Experimental results

- NaBr (293 K): linear thermal expansion coefficient (lab-measured) 42.3 10⁻⁶/K
- Al2SiO5 (Pnnm, andalusite, 298 to 573 K): linear thermal expansion coefficient (lab-measured) 8.7 10⁻⁶/K
- BeO (ceramic): linear thermal expansion coefficient (lab-measured) 5.6 10⁻⁶/K
- Al2O3 (polycrystal, 273 to 1200 K): linear thermal expansion coefficient (lab-measured) 8.08 10⁻⁶/K
- As2S3 (amorphous): linear thermal expansion coefficient (lab-measured) 20 10⁻⁶/K
- Se (P3121, trigonal, in the basal plane): linear thermal expansion coefficient (lab-measured) 74 10⁻⁶/K
- LiAlSiO4 (β-eucryptite, average over directions; listed for 1200 °C, possibly a mean up to it, 1473 K): linear thermal expansion coefficient (lab-measured) -9 10⁻⁶/K
- GaN (hexagonal, along c): linear thermal expansion coefficient (lab-measured) 3.17 10⁻⁶/K